By experiment, one obtains for PbSnF4 (ß, for F) an activation energy of ionic conduction of 0.14 eV.
Measurements on Li0.5La0.4TiO3 (amorphous, film, e-beam evaporated film, 800 nm thick, for Li) yield an activation energy of ionic conduction of 0.32 eV.
By experiment, one obtains for Th0.95Ce0.05O2 (extrinsic, pO2-independent ionic background region, vacancies fixed by acceptor impurities, for O) an activation energy of ionic conduction of 1.2 eV.
Measurements on ZrO2 (ceramic, below the break at 750 C, in air, for O, 873 to 1023 K) yield an activation energy of ionic conduction of 0.72 eV.
Measurements on Sr0.975Eu0.025Bi2Ta2O9 (ceramic, intrinsic region, for O, 573 to 973 K) yield an activation energy of ionic conduction of 0.77 eV.
By experiment, one obtains for Li4PS4I (from Li hopping rates, not impedance, for Li) an activation energy of ionic conduction of 0.23 eV.
Measurements on ThO2 (extrinsic, undoped with background impurities, for O) yield an activation energy of ionic conduction of 0.89 eV.
By experiment, one obtains for Cu2S (superionic, for Cu, 628 K) an activation energy of ionic conduction of 0.19 eV.
By experiment, one obtains for Bi2Al4O9 (mullite type, approximate, from modulus peak, mobile ion not identified, 473 to 1073 K) an activation energy of ionic conduction of 1.3 eV.
Measurements on LiAl11O17 (P63/mmc, beta alumina, ion-exchanged beta alumina, for Li) yield an activation energy of ionic conduction of 0.24 eV.
Measurements on NaCl (doped with Ba2+) yield an activation energy of ionic conduction of 0.99 eV.
Measurements on Pb0.88In0.12F2.12 (for F) yield an activation energy of ionic conduction of 0.34 eV.
Measurements on NaNO3 (along c, 313 to 513 K) yield an activation energy of ionic conduction of 0.87 eV.
Measurements on LiI (Fm-3m, NaCl structure, 303 to 423 K) yield an activation energy of ionic conduction of 0.36 eV.
Measurements on LiI (high-temperature range, from ln(sigma) vs 1/T, 523 to 623 K) yield an activation energy of ionic conduction of 0.92 eV.
Measurements on KCN (433 to 593 K) yield an activation energy of ionic conduction of 0.93 eV.
Measurements on Nd10(SiO4)6O3 (apatite, for O) yield an activation energy of ionic conduction of 0.71 eV.
Measurements on Pr10Si6O27 (apatite, for O) yield an activation energy of ionic conduction of 0.55 eV.
By experiment, one obtains for BaTiO3 (ceramic, extrinsic, 2% Ca acceptor-doped, approximate value, for O) an activation energy of ionic conduction of 1 eV.
Measurements on Ag2S (polycrystal, α, ionic part of conductivity, from σT, for Ag, 453 to 573 K) yield an activation energy of ionic conduction of 0.11 eV.
Measurements on CuTeI (for Cu) yield an activation energy of ionic conduction of 0.75 eV.
Measurements on NaCl (vacancy migration plus formation part, for Na) yield an activation energy of ionic conduction of 1.8 eV.
Measurements on Li2SnS3 (for Li) yield an activation energy of ionic conduction of 0.59 eV.
Measurements on LiBr (polycrystal, for Li, 303 to 573 K) yield an activation energy of ionic conduction of 0.56 eV.
Measurements on NaAl11O17 (β-Al2O3, Na-rich, Na1+xAl11O17, for Na, in the basal plane, 123 to 1073 K) yield an activation energy of ionic conduction of 0.16 eV.
Measurements on CsI (Pm-3m, CsCl structure, 753 to 868 K) yield an activation energy of ionic conduction of 1.4 eV.
Measurements on SnO2(H2O)2 (proton conduction, hydrated, for H) yield an activation energy of ionic conduction of 0.2 eV.
Measurements on LiZr2(PO4)3 (β', for Li, 423 to 573 K) yield an activation energy of ionic conduction of 0.79 eV.
Measurements on (ZrO2)0.88(CaO)0.12 (for O) yield an activation energy of ionic conduction of 1.1 eV.
By experiment, one obtains for Li0.33La0.55TiO3 (for Li) an activation energy of ionic conduction of 0.28 eV.
By experiment, one obtains for LiAgSO4 (bcc, high-temperature phase, from sigma*T, Li and Ag both mobile) an activation energy of ionic conduction of 0.4 eV.
By experiment, one obtains for KF (extrinsic, low-temperature region, for K) an activation energy of ionic conduction of 0.91 eV.